Experiments find that Y2Fe13.2Al3.8 (P63/mmc, Th2Ni17 type) has a unit cell of a = 8.6 Å, c = 8.36 Å.
Experiment gives ZrO2 (tetragonal, intermediate-temperature phase) a unit cell of a = 5.14 Å, c = 5.26 Å.